Values from experiment

Experiments find that Cu (fcc) has a cohesive energy of 339 kJ/mol.
Experiments find that TiB2 (P6/mmm) has a cohesive energy of 1860 kJ/mol.
Experiment gives Gd (0 K) a cohesive energy of 398.9 kJ/mol.
Experiments find that Kr (solid, sublimation enthalpy to atoms) has a cohesive energy of 10.68 kJ/mol.